Pd (Fm-3m, fcc, for Pd-Pd, 298 K) was studied experimentally, and its bond length equals 2.8 Å.

As measured, Cu(UO2)2(PO4)2(H2O)8 (meta-torbernite, shorter uranyl bond, second listed U site, for U-O) is found to have a bond length of 1.8 Å.